Values from experiment

## La2O3 (H-type, hexagonal, 2373 K)
Experimental results
unit cell: a = 4.063 Å, c = 6.43 Å

## TlAl(SO4)2(H2O)12 (Pa-3, α-alum)
Experimental results
unit cell: a = 12.21 Å

## NdCo2B2 (I4/mmm, polycrystal, body-centred tetragonal)
Experimental results
unit cell: a = 3.592 Å, c = 9.846 Å

## LiAlSiO4 (eucryptite, natural mineral)
Experimental results
unit cell: a = 13.49 Å, c = 9.016 Å

## Sr(NO3)2(H2O)4 (monoclinic)
Experimental results
unit cell: a = 11.12 Å, b = 14.17 Å, c = 6.34 Å

## Co1.8Mg0.2SnO4 (Fd-3m, spinel)
Experimental results
unit cell: a = 8.643 Å

## ThSe2 (PbCl2 type, Pmnb setting)
Experimental results
unit cell: b = 7.61 Å

## FeS (P-62c, NiAs superlattice, stoichiometric, 12-molecule hexagonal supercell)
Experimental results
unit cell: a = 5.968 Å, c = 11.74 Å

## La2Fe6Al11 (R-3m, Th2Zn17 type, approximate composition, end of homogeneity range)
Experimental results
unit cell: a = 9.05 Å, c = 13.13 Å

## Pd (fcc)
Experimental results
unit cell: a = 3.888 Å

## CoO (film, nanocrystalline sputtered film, from (111) reflection)
Experimental results
unit cell: a = 4.26 Å

## Rb2O (cubic)
Experimental results
unit cell: a = 6.742 Å

## MgCO3(H2O)3 (nesquehonite)
Experimental results
unit cell: a = 7.7 Å, c = 5.4 Å

## TbB12 (Fm-3m, powder, UB12 type)
Experimental results
unit cell: a = 7.509 Å

## NiRh2Se4 (Cr3S4 type, 298 K)
Experimental results
unit cell: c = 10.82 Å

## VO2 (P42/mnm, rutile, high-temperature, 360 K)
Experimental results
unit cell: c = 2.851 Å

## BiScO3 (monoclinic)
Experimental results
unit cell: a = 9.89 Å, b = 5.822 Å, c = 10.047 Å

## FeO(OH) (akaganeite, I2/m setting)
Experimental results
unit cell: a = 10.587 Å, b = 3.031 Å, c = 10.515 Å

## Te (A8, hexagonal, 298 K)
Experimental results
unit cell: a = 4.457 Å, c = 5.927 Å

## LiH (Fm-3m, rock-salt, tritide, 7LiT isotopic composition, 83 K)
Experimental results
unit cell: a = 4.04 Å

## TlBa2Ca0.8Nd0.2Cu2O7 (1212)
Experimental results
unit cell: a = 3.856 Å, c = 12.653 Å

## CeOs4B4 (P42/n, NdCo4B4 type)
Experimental results
unit cell: a = 7.538 Å, c = 4.005 Å

## La0.6Ba0.4MnO3 (perovskite, cubic or pseudocubic perovskite cell; oxygen content given as 3-x)
Experimental results
unit cell: a = 3.9 Å

## Mn1.967Fe1.033O4 (Fd-3m, spinel, quenched after annealing at 1210 °C, 298 K)
Experimental results
unit cell: a = 8.53 Å

## GaSb (F-43m, zincblende, 293 K)
Experimental results
unit cell: a = 6.12 Å

## YInAu (P-62m, powder, Fe2P type, sample contained a second phase)
Experimental results
unit cell: a = 7.684 Å, c = 3.909 Å

## Ni10P3Sn5 (T3, triclinic Ni10P3Sn5 type)
Experimental results
unit cell: b = 8.403 Å

## Na2BeF4 (γ (orthorhombic))
Experimental results
unit cell: a = 4.89 Å, b = 10.9 Å, c = 6.56 Å

## La (Fm-3m, powder, fcc, minority phase in V-Fe-Ti-Cr-La alloy, 3 at% La, 298 K)
Experimental results
unit cell: a = 5.291 Å

## K2Mn(SO4)2(H2O)1.5 (monoclinic)
Experimental results
unit cell: a = 19.5 Å, b = 9.72 Å, c = 9.63 Å

## Pr7O6(BO3)(PO4)2 (monoclinic)
Experimental results
unit cell: b = 17.662 Å

## Sr4Tl2O7 (P42nm, tetragonal, related to K2NiF4)
Experimental results
unit cell: a = 5.006 Å, c = 18.7 Å